Na (bcc, along [100]) was studied experimentally, and its Young's modulus equals 2.1 GPa. As measured, SiC (ceramic, 6H, hot pressed, 92% 6H with minor other polytypes, minimal porosity) is found to have a Young's modulus of 437 GPa. As measured, SiC (ceramic, sintered, typical commercial, 3.1 g/cm3, 293 K) is found to have a Young's modulus of 395 GPa. As measured, MoSi2 (tetragonal, 293 K) is found to have a Young's modulus of 380 GPa. GaAs was studied experimentally, and its Young's modulus equals 120 GPa. As measured, Ni (cold drawn) is found to have a Young's modulus of 214 GPa. As measured, Mo (polycrystal, bcc) is found to have a Young's modulus of 324 GPa. As measured, Mo is found to have a Young's modulus of 304 GPa. NbB2 was studied experimentally, and its Young's modulus equals 630 GPa. As measured, K0.5Na0.5NbO3 is found to have a Young's modulus of 104 GPa. ZnO was studied experimentally, and its Young's modulus equals 111 GPa. As measured, SiC (ceramic, α, pressureless sintered, 3.10 g/cm3) is found to have a Young's modulus of 410 GPa. Al2O3 (ceramic, 99.5% Al2O3, density 3.8 g/cm3) was studied experimentally, and its Young's modulus equals 384 GPa. As measured, Te (hexagonal) is found to have a Young's modulus of 41 GPa. As measured, NaCl (298 K) is found to have a Young's modulus of 36 GPa. As measured, Ta (annealed) is found to have a Young's modulus of 186 GPa.